Laboratory data

compound & method & optical gap [eV] \\
\hline
InAs (intrinsic absorption edge, 298 K) & experiment & 0.33 \\
SnO2 (P42/mnm, film, 1.3e+19 carriers per cm³, rutile, undoped, sputtered at 200 C, optical transmission) & experiment & 4.02 \\
Ga2Se3 (α, indirect, disordered vacancies, photoacoustic and optical absorption, 298 K) & experiment & 2.1 \\
Bi2Te3 (R-3m, optical measurement, 298 K) & experiment & 0.14 \\